CeRhGe3 is metallic, so its band gap is 0 eV. The conduction band of AgGaGe2Se6 lies approximately 2.15 eV above its valence band. Ag6Ge10P12 is a semiconductor with a band gap of about 0.76 eV. Cr3Ge is a metallic conductor, and has no band gap. UMn2Ge2 has a band gap of 0 eV. It is a metal. Dicobalt germanide is a metallic conductor, and has no band gap.